Laboratory data

formula, source, density [g/cm³]
"In5.00Sn6.13Pb1.87Sb10.12Bi2.88Se35 (monoclinic, X-ray density)", measured, 6.335
Mg2SiO4, measured, 3.275
"Pu (β, body-centered monoclinic (mC34), phase stable 122 to 207 C)", measured, 17.7
LiIn(MoO4)2, measured, 4.21
Al (fcc), measured, 2.702
"Pd5Si (P21, monoclinic, calculated from X-ray cell)", measured, 10.76
SrO2, measured, 4.78
"CsCr(SO4)2(H2O)12 (Pa-3, alum)", measured, 2.08
"SiO2 (quartz, amethyst, from specific gravity)", measured, 2.65
"Kr (solid, solid at the melting point)", measured, 2.801
"IrBiS (pyrite type, ordered, 298 K)", measured, 12.41
Ba2Si3O8, measured, 3.93
"Al (α, 298 K)", measured, 2.7
"K3Fe10S14 (I4/mmm, bartonite, calculated from X-ray cell)", measured, 3.286
ThGe2 (theoretical), measured, 8.64
TiSi2 (orthorhombic), measured, 4